Values from experiment

Experiments find that BaSO4 (baryte) has an elastic constant C44 of 12 GPa.
Experiments find that ZnO (hexagonal, constant E, 298 K) has an elastic constant C44 of 42.47 GPa.
Experiments find that CuBr (F-43m, sphalerite) has an elastic constant C44 of 14.7 GPa.
Experiment gives Ca3Rh4Sn13 (200 K) an elastic constant C44 of 18.6 GPa.
Experiment gives Si (cubic, adiabatic, 298 K) an elastic constant C44 of 80 GPa.
Experiments find that RbI (300 K) has an elastic constant C44 of 2.77 GPa.
Experiment gives Pb (Fm-3m, fcc, 298 K) an elastic constant C44 of 14.9 GPa.
Experiments find that PbS (galena, 298 K) has an elastic constant C44 of 25 GPa.
Experiment gives Mg0.845Fe0.152SiO3 (orthorhombic pyroxene, 298 K) an elastic constant C44 of 83.1 GPa.
Experiments find that CdTe has an elastic constant C44 of 19.5 GPa.
Experiment gives NaBrO3 an elastic constant C44 of 15.08 GPa.
Experiments find that Sn (tetragonal, 293 K) has an elastic constant C44 of 22 GPa.
Experiments find that Ho (P63/mmc, hcp, 300 K) has an elastic constant C44 of 26.1 GPa.
Experiment gives H2O (ice I, hexagonal, adiabatic) an elastic constant C44 of 3.09 GPa.
Experiments find that Au (isothermal, 293 K) has an elastic constant C44 of 42 GPa.
Experiment gives C (Fd-3m, diamond, 13C isotope (99.2%)) an elastic constant C44 of 577.6 GPa.
Experiments find that Si (293 K) has an elastic constant C44 of 79.2 GPa.
Experiment gives FeSiO3 (ferrosilite, orthorhombic pyroxene, 298 K) an elastic constant C44 of 59 GPa.
Experiments find that TlBr (298 K) has an elastic constant C44 of 7.57 GPa.
Experiment gives K2Pt(CN)4Br0.3(H2O)3 (zero sound, protonated, tetragonal, 290 K) an elastic constant C44 of 6.4 GPa.
Experiments find that Cu (fcc) has an elastic constant C44 of 81.8 GPa.
Experiment gives BP (cubic, 298 K) an elastic constant C44 of 160 GPa.
Experiments find that RuO2 (Pa-3, cubic Pa-3) has an elastic constant C44 of 144 GPa.
Experiment gives GaSb (cubic, 298 K) an elastic constant C44 of 43.3 GPa.